Values from experiment

[experimental] MnCO3 (rhombohedral, with weak ferromagnetism from canting): magnetic order = antiferromagnetic
[experimental] HoAlGa (P6/mmm, AlB2 type): magnetic order = antiferromagnetic